Laboratory data

Ag (in air, 1023 K) | experimental | mean surface energy 1.31 J/m²
Cu (1223 to 1283 K) | experimental | mean surface energy 1.52 J/m²